ZrP2O7 | measured | pressure derivative of the bulk modulus 2.8
NaCl (Fm-3m, rock salt, isothermal modulus, 300 K) | measured | pressure derivative of the bulk modulus 5.27
Mg2SiO4 (forsterite) | measured | pressure derivative of the bulk modulus 4
Nb | measured | pressure derivative of the bulk modulus 4.03
H2O (ice VII/VIII, Birch-Murnaghan, extrapolated to zero pressure, 265 K) | measured | pressure derivative of the bulk modulus 4.66
Ag (298 K) | measured | pressure derivative of the bulk modulus 6.18
LiCl | measured | pressure derivative of the bulk modulus 5
GaSb (298 K) | measured | pressure derivative of the bulk modulus 4.747
SrS | measured | pressure derivative of the bulk modulus 5.5
KMgF3 (Pm-3m, perovskite, adiabatic modulus, 298 K) | measured | pressure derivative of the bulk modulus 5.01
NaI (Fm-3m, rock salt, adiabatic modulus, 295 K) | measured | pressure derivative of the bulk modulus 5.4
Mg2Si2O6 (Pbca, orthoenstatite, fit to data above 4 GPa) | measured | pressure derivative of the bulk modulus 5.6
AlOOH | measured | pressure derivative of the bulk modulus 4.7
SiC (F-43m, 3C) | measured | pressure derivative of the bulk modulus 4.1
GaAs (F-43m, zincblende) | measured | pressure derivative of the bulk modulus 4.49
Fe (α) | measured | pressure derivative of the bulk modulus 4